Values from experiment

[experimental] Nb3.04Ge (Pm-3n, film, A15, transition midpoint, sputtered film): superconducting temperature = 21.36 K
[experimental] FeSe (PbO-type, onset): superconducting temperature = 8.5 K
[experimental] YBa2Cu3O7 (film, zero resistance, melt-processed thick film): superconducting temperature = 91.5 K
[experimental] V3Si0.52Ga0.48 (Pm-3n, Cr3Si type): superconducting temperature = 7.8 K
[experimental] HgBa2Ca5Cu6O14 (P4/mmm, Hg-1256, tetragonal): superconducting temperature = 107 K
[experimental] Ti0.74Nb0.25Mo0.01 (annealed 1100 C, quenched, cold drawn 99.9%; nominal composition): superconducting temperature = 7.3 K
[experimental] YBa2Cu4O8 (Y124, approximate value): superconducting temperature = 80 K
[experimental] LiTi2O4: superconducting temperature = 12 K